## Ge
Experimental results
nanoindentation hardness: 7.1 GPa

## Ru0.46Zr0.54 (Pm-3m, film, B2 (CsCl type), as-deposited by cosputtering at 400 C, RuZr phase dominant, 1.2 nm composition modulation, 298 K)
Experimental results
nanoindentation hardness: 13 GPa

## SiO2 (film, 1000 nm thick film)
Experimental results
nanoindentation hardness: 11 GPa

## BN (film, cubic, 550 nm film, 100 nm indent depth)
Experimental results
nanoindentation hardness: 69 GPa